Measured properties

| compound | static permittivity, lab-measured |
|---|---|
| Pb0.45Ca0.55Fe0.5(Nb0.96Ta0.04)0.5O3 (ceramic, at microwave frequency) | 82 |
| BaTiO3 (tetragonal, at microwave frequencies, along c) | 80 |